Reported measurements

[experimental] Bi (metallic): melting point = 544.5 K
[experimental] Cs2SO4: melting point = 1292 K
[experimental] GeSe: melting point = 940.15 K
[experimental] PuO2: melting point = 3014 K
[experimental] Cl2 (solid): melting point = 171.65 K
[experimental] Gd2Si2O7: melting point = 1993 K
[experimental] CdTe (F-43m, zincblende): melting point = 1366 K
[experimental] Ga (lower limit of tabulated liquid range): melting point = 303 K